Experimental results

Q: What thermal conductivity has been measured for Pt (purity at least 99.9%, 8 K)?
A: 12.9 W/(cm K).

Task: give the experimental result for CaCO3 (R-3c, calcite, along c, 273.2 K).
Answer: thermal conductivity 0.0551 W/(cm K)

Task: give the experimental result for Mn (provisional value, 273.2 K).
Answer: thermal conductivity 0.0768 W/(cm K)

Q: What thermal conductivity has been measured for Dy (P63/mmc, hcp, 300 K)?
A: 0.11 W/(cm K).

Task: give the experimental result for SiC (6H, 300 K).
Answer: thermal conductivity 3.6 W/(cm K)

Task: give the experimental result for InSb (solid at melting point, 798 K).
Answer: thermal conductivity 0.0474 W/(cm K)

Task: give the experimental result for Hf (polycrystal, crystal bar containing 2% Zr, 773 K).
Answer: thermal conductivity 0.205 W/(cm K)

Q: What thermal conductivity has been measured for C (graphite, pyrolytic graphite, along c, 298.2 K)?
A: 0.0573 W/(cm K).

Task: give the experimental result for K (273 K).
Answer: thermal conductivity 0.99 W/(cm K)

Q: What thermal conductivity has been measured for Pd (fcc, 283 to 373 K)?
A: 0.754 W/(cm K).

Q: What thermal conductivity has been measured for Ag (purity at least 99.9%, 3 K)?
A: 115 W/(cm K).

Q: What thermal conductivity has been measured for Cd (273 K)?
A: 0.97 W/(cm K).